Measured properties

formula & method & unit cell \\
\hline
FeO (Fm-3m, NaCl structure) & experiment & a = 4.31 Å \\
GdC2 & experiment & a = 3.722 Å, c = 6.295 Å \\
Y0.33TaO3 (monoclinic perovskite, unique angle gamma 90.9 deg) & experiment & a = 3.82 Å, b = 3.83 Å, c = 7.74 Å \\
SmFe0.7Ni0.3O3 (powder, orthorhombic perovskite, trace NiO impurity) & experiment & a = 5.572 Å, b = 7.657 Å, c = 5.376 Å \\
V2Ga5 (P4/mbm, Mn2Hg5 structure) & experiment & a = 8.96 Å \\
Ag3Sn & experiment & a = 5.968 Å, b = 4.78 Å, c = 5.184 Å \\
SrTiO3 (Pm-3m, cubic perovskite type (E21)) & experiment & a = 3.92 Å \\
PrVO3 (GdFeO3 type) & experiment & b = 5.59 Å \\